compound, source, density [g/cm³]
"BaMg2Pb2 (P4/nmm, CaBe2Ge2 type)", lab-measured, 6.5
CaF2 (80 K), lab-measured, 3.2094
"K2Si4O9(H2O) (orthorhombic, listed as specific gravity)", lab-measured, 2.417
"MnSO4(H2O)5 (triclinic, 287.7 K)", lab-measured, 2.1006